Reported measurements

formula, source, Poisson's ratio
"Ag (Fm-3m, fcc, hard drawn, 293 K)", measured, 0.39
"ThO2 (ceramic, typical, dense ceramic)", measured, 0.26
"Cu (polycrystal, annealed, approximate value, 298 K)", measured, 0.34
Mg (polycrystal), measured, 0.279
W (soft), measured, 0.29
"C60 (3D-polymerized fullerite, superhard, quenched after synthesis at 12.5 GPa and 1000 K)", measured, 0.28
Pr (hexagonal), measured, 0.305
Si (substrate), measured, 0.23
"NbC0.964 (ceramic, hot-pressed, 8% porosity, adjusted to zero porosity, 298 K)", measured, 0.23
Yb (fcc), measured, 0.207
Ce (derived from other measured elastic data), measured, 0.248
"C (Fd-3m, diamond, indenter)", measured, 0.07
"(Fe0.85Mn0.15)3Al2Si3O12 (Ia-3d, garnet, Hill average from single-crystal constants, 298 K)", measured, 0.27
"Pb (fcc, load along [110], transverse strain along [1-10]; from measured elastic constants, along [110], 300 K)", measured, -0.209
"Tl (P63/mmc, hcp)", measured, 0.46
"NbC (cubic, 293 K)", measured, 0.22
Pb (298 K), measured, 0.446
"CeFe3RuSb12 (Im-3, skutterudite, 99% dense, 298 K)", measured, 0.25
"SiC (ceramic, 6H, 15R and 3C mixture, hot-pressed, mixed polytypes)", measured, 0.165
"Pb (polycrystal, rolled, average value)", measured, 0.43
"SiO2 (polycrystal, trigonal, 293 K)", measured, 0.082
"Ni (unmagnetised, hard, 293 K)", measured, 0.306
"Mo (polycrystal, powder metallurgy, static, 298 K)", measured, 0.324
Y2O3 (Raytran commercial grade), measured, 0.29
Mg (80 K), measured, 0.279
Al (297 K), measured, 0.3456
Fe (isotropic-solid value), measured, 0.291